| composition | thermal conductivity [W/(m K)], experimental |
|---|---|
| LiF (air grown, 309 K) | 10 |
| Cr (listed for metal coatings, 298 K) | 94 |
| SiC (ceramic, sintered, density 3.15 g/cm3, 1260 K) | 40 |
| Pu0.9665Ga0.0335 (Fm-3m, δ, fcc, from measured diffusivity and literature specific heat, 298 K) | 8.6 |
| In (polycrystal, 150 K) | 94 |
| Zn (P63/mmc, polycrystal, hcp, 400 K) | 116 |
| Mg | 147 |
| NaBr (polycrystal, pressed compact, 273 K) | 2.4 |
| C (polycrystal, graphite, pyrolytic graphite, along c, 1366 K) | 1 |
| Si3N4 (600 K) | 11 |
| BaTiO3 (503 K) | 2.6 |
| Ge (298 K) | 61 |
| Hf0.75Zr0.25NiSn0.975Sb0.025 (F-43m, half-Heusler, 298 K) | 7.1 |
| TaC (cubic) | 23 |
| Bi2Te3 (1.1e+19 carriers per cm³, total, p-type, in the basal plane, 300 K) | 2 |
| V (300 K) | 31 |
| (GeTe)0.95(Bi2Te3)0.05 (p-type, 573 K) | 2 |
| W (bcc) | 146 |
| Si (800 K) | 42 |
| AlN (P63mc, wurtzite, 300 K) | 320 |
| Al2O3 (R-3c, sapphire) | 35 |
| Yb2Zr2O7 (ceramic, fluorite, corrected to full density, 293 K) | 2 |
| Al (99% Al, 113 K) | 215 |
| Sn | 64 |
| KAlSi3O8 (microcline, 295 K) | 2.4 |
| Ca3Co4O9 (polycrystal, 300 K) | 1.8 |
| Al (600 K) | 231 |
| Be (hcp) | 188 |
| KBr (Fm-3m, 250 K) | 5.5 |
| CaYAlO4 (Yb-doped, along c) | 3.2 |
| Nb2AlC (298 K) | 23 |
| Cu0.686Zn0.314 (approximate, composition from weight percent, 194 K) | 92 |